Reported measurements

formula, source, unit cell
"CaZnF4 (I41/a, scheelite)", lab-measured, "a = 5.279 Å, c = 11.021 Å"
"IrPSe (pyrite type, ordered, 298 K)", lab-measured, a = 5.798 Å
(NH4)2Mg(SO4)2(H2O)6 (boussingaultite), lab-measured, "a = 9.3 Å, b = 12.6 Å, c = 6.21 Å"
"LaFe4As12 (Im-3, filled skutterudite)", lab-measured, a = 8.325 Å
LaNbO4 (fergusonite), lab-measured, "a = 5.56 Å, b = 11.54 Å, c = 5.2 Å"
ZnMnFe3(OH)2(PO4)3(H2O)9 (schoonerite), lab-measured, "a = 11.119 Å, b = 25.546 Å, c = 6.437 Å"
TlGaGeS4 (orthorhombic), lab-measured, "b = 7.103 Å, c = 11.519 Å"
"Mn (Fm-3m, γ (A1), high-temperature phase)", lab-measured, a = 3.862 Å
TaS2 (2s), lab-measured, "a = 3.315 Å, c = 12.1 Å"
"Nb3Se4 (P63/m, Nb3Te4 type)", lab-measured, "a = 10.012 Å, c = 3.471 Å"
FeC2O4(H2O)2 (humboldtine), lab-measured, "a = 12.06 Å, b = 5.55 Å"
RbFe(SO4)2(H2O)12 (298 K), lab-measured, a = 12.323 Å
"Mn3Si (Fm-3m, powder, DO3)", lab-measured, a = 5.728 Å
Ca2FeAl2BSi4O15(OH) (ferroaxinite), lab-measured, "a = 7.144 Å, b = 9.19 Å, c = 8.953 Å"
"Gd2Ru2O7 (Fd-3m, pyrochlore)", lab-measured, a = 10.23 Å
SrZnGeS4 (orthorhombic), lab-measured, "a = 20.453 Å, b = 20.808 Å, c = 12.23 Å"